| compound | defect level below the conduction band [meV], measured |
|---|---|
| Si (donor, ground state (lowest 1S level), for As) | 53.7 |
| SiC (R3m, 15R, donor, deeper sites, for N) | 99 |
| SiC (P63mc, 6H, donor, hexagonal site, N_D 7.8e18 cm-3, for N) | 72 |
| Ge (donor, neutral, ground state, for As) | 14.04 |
| Si (deep trap, listed for charge state Au-, for Au) | 550 |
| Si (donor, neutral, ground state, for As) | 53.51 |
| Ge (donor, ground state 1S (lowest valley-orbit level), for Sb) | 10.32 |
| SiC (P63mc, 6H, donor, cubic C site, for N) | 140 |
| GaP (donor, P site, optical ionization, for Te) | 92.8 |
| InP (donor, for Si) | 7 |
| Si (donor, ground state 1s(A1), for Sb, 10 K) | 42.77 |
| Si (shallow donor, first of two levels, neutron-irradiated, hydrogen-grown float-zone, annealed at 500 C, for hydrogen-related defect) | 26 |
| Al0.14Ga0.86As (film, apparent thermal emission activation energy, Se-doped MOVPE layer, for EL2) | 930 |
| Si (donor, 1s(A1) ground state, for N) | 45 |
| GaN (P63mc, wurtzite, donor, O on N site, from fit to magnetic-field splitting, for O, 4.2 K) | 32.3 |
| GaP (isoelectronic trap, electron binding energy, ground state, for N-N pair, NN1 (110)) | 120 |
| GaP (interstitial donor B, C3v symmetry, ionization energy, for Li) | 88.3 |
| Si (double donor, 0/+, for thermal donor D) | 62.1 |
| SiC (P63mc, 6H, donor, k2 site, for N) | 142.4 |
| ZnO (donor, hydrogen on oxygen site, for H) | 47 |
| GaAs (donor, for S) | 5.89 |
| Si (double donor, +/2+, isolated tetrahedral, 1s(A1) ground state, for Se) | 593.3 |
| Si (Fd-3m, diamond, donor, typical activation energy, for P, 300 K) | 45 |
| GaN (donor, 0/+ transition, approximate, assignment from GL2 band, for N vacancy) | 100 |